Ho (P63/mmc, hcp, 300 K) | lab-measured | Young's modulus 65.2 GPa
SiC (ceramic, density 3.17 g/cm3) | lab-measured | Young's modulus 427 GPa
Ba8Zn7Ge39 (sample density 5.79 g/cm3, 298 K) | lab-measured | Young's modulus 101 GPa
Fe (Im-3m, polycrystal, bcc) | lab-measured | Young's modulus 220 GPa
Zn3P2 (polycrystal) | lab-measured | Young's modulus 98 GPa
AlN (ceramic) | lab-measured | Young's modulus 330 GPa
Al2O3 (commercial alumina fibre, typical value) | lab-measured | Young's modulus 380 GPa
Zn (hexagonal, computed from single-crystal elastic constants, in the basal plane) | lab-measured | Young's modulus 118.9 GPa
KCl (polycrystal, cubic, 293 K) | lab-measured | Young's modulus 25 GPa
Al8.8Cr8.8Mo8.8Ni8.8Ti8.8N56 (Fm-3m, film, NaCl type fcc) | lab-measured | Young's modulus 205 GPa
Y3NbO7 | lab-measured | Young's modulus 236 GPa
Ge (matches 1/s11, cube-axis value) | lab-measured | Young's modulus 102.66 GPa